{"formula": "Er (10 kg load)", "source": "experimental", "Vickers hardness [kgf/mm²]": 44}
{"formula": "NbN", "source": "experimental", "Vickers hardness [kgf/mm²]": 1372}
{"formula": "Co (annealed)", "source": "experimental", "Vickers hardness [kgf/mm²]": 124}
{"formula": "Ti0.545N0.455 (film, 2.7 um coating annealed at 700 C, compressive stress 0.40 GPa)", "source": "experimental", "Vickers hardness [kgf/mm²]": 3100}
{"formula": "Pd (298 K)", "source": "experimental", "Vickers hardness [kgf/mm²]": 55}
{"formula": "WC", "source": "experimental", "Vickers hardness [kgf/mm²]": 2000}
{"formula": "B4C (ceramic, HV2.5 load)", "source": "experimental", "Vickers hardness [kgf/mm²]": 2800}
{"formula": "Au0.450Ag0.342Pd0.208 (polycrystal, annealed, composition converted from wt%)", "source": "experimental", "Vickers hardness [kgf/mm²]": 165}
{"formula": "Al2O3 (ceramic, commercial ball)", "source": "experimental", "Vickers hardness [kgf/mm²]": 1650}
{"formula": "ZrN (film, ion-plated hard coating)", "source": "experimental", "Vickers hardness [kgf/mm²]": 2200}
{"formula": "U (Cmcm, α, approximate, 873 K)", "source": "experimental", "Vickers hardness [kgf/mm²]": 12}
{"formula": "VB2 (hexagonal)", "source": "experimental", "Vickers hardness [kgf/mm²]": 2800}
{"formula": "Cr2O3 (film, detonation-gun-sprayed coating, slight porosity, 0.2 kgf load)", "source": "experimental", "Vickers hardness [kgf/mm²]": 2082}
{"formula": "Sn", "source": "experimental", "Vickers hardness [kgf/mm²]": 10}
{"formula": "LaB6", "source": "experimental", "Vickers hardness [kgf/mm²]": 2530}
{"formula": "ZnO", "source": "experimental", "Vickers hardness [kgf/mm²]": 200}